Ag2S (P21/c, α, acanthite, direct, 100 K) was studied experimentally, and its band gap equals 1.3 eV.
As measured, ZnTe is found to have a band gap of 2.1 eV.
As measured, In0.20Ga0.80N (film, n-type, corrected for Fermi energy using interpolated electron mass, resonant Raman scattering, 298 K) is found to have a band gap of 2.4 eV.
InP (0 K value from Varshni fit, 0 K) was studied experimentally, and its band gap equals 1.43 eV.